composition & method & superconducting temperature [K] \\
\hline
RuSr2EuCu2O8 (ceramic, Ru1212, zero resistance, long sintering at 1020 C) & experiment & 7 \\
CeOs2 (P63/mmc, powder, C14 (hexagonal Laves, MgZn2 type), midpoint of transition) & experiment & 1.1 \\
Y0.75Ca0.25Ba2Cu2.85Ni0.15O7 (ceramic, nominal composition, oxygen content 7-delta) & experiment & 75.5 \\
HgBa2CaCu2O6 (Hg-1212, oxygen excess of unstated delta) & experiment & 123 \\
V3Ge (Pm-3n, A15, composition approximate) & experiment & 6 \\
YBa2Cu3O6.93 & experiment & 94 \\
Tl2Ba2Ca2Cu3O10 (optimally doped with excess oxygen) & experiment & 118 \\
YBa2Cu3O7 (123, approximate value) & experiment & 90 \\